Values from experiment

composition, source, Young's modulus [GPa]
"ThO2 (ceramic, with 0.5% CaO, 1173 K)", experimental, 205.95
Al (Poisson's ratio taken as 0.33), experimental, 74
"C (diamond, type IIa)", experimental, 1000
"Al2O3 (amorphous, film, ALD film on Si substrate)", experimental, 150